{"formula": "Cu2O (298 K)", "source": "lab-measured", "formation enthalpy [kJ/mol]": -178}
{"formula": "FeTiO3 (298 K)", "source": "lab-measured", "formation enthalpy [kJ/mol]": -1250}
{"formula": "BeF2 (298 K)", "source": "lab-measured", "formation enthalpy [kJ/mol]": -1030}
{"formula": "CdO (cubic, 298 K)", "source": "lab-measured", "formation enthalpy [kJ/mol]": -258}
{"formula": "Cu2O (Cu2O type, 298 K)", "source": "lab-measured", "formation enthalpy [kJ/mol]": -167}
{"formula": "TaS2 (298.15 K)", "source": "lab-measured", "formation enthalpy [kJ/mol]": -354}
{"formula": "NaCN", "source": "lab-measured", "formation enthalpy [kJ/mol]": -91}
{"formula": "CdS (P63mc, wurtzite, 298 K)", "source": "lab-measured", "formation enthalpy [kJ/mol]": -157}
{"formula": "InN (P63mc, wurtzite, 298 K)", "source": "lab-measured", "formation enthalpy [kJ/mol]": -21}
{"formula": "ICl3 (P-1, 298 K)", "source": "lab-measured", "formation enthalpy [kJ/mol]": -89}
{"formula": "ZnTe (cubic, 298 K)", "source": "lab-measured", "formation enthalpy [kJ/mol]": -119}
{"formula": "YbCl3", "source": "lab-measured", "formation enthalpy [kJ/mol]": -958}